As measured, GeP5 (R3m, rhombohedral) is found to have a unit cell of a = 3.467 Å, c = 10.04 Å.
As measured, Ba7Nb3.8Mo1.2O20.1 (P-3m1, powder, 7H polytype, hydrated, 298 K) is found to have a unit cell of a = 5.865 Å, c = 16.53 Å.
FeNi (P4/mmm, powder, tetrataenite, 298 K) was studied experimentally, and its unit cell equals a = 3.568 Å, c = 3.59 Å.
Be(BH4)2(NH3)4 (orthorhombic) was studied experimentally, and its unit cell equals a = 7.07 Å, b = 12.4 Å, c = 10 Å.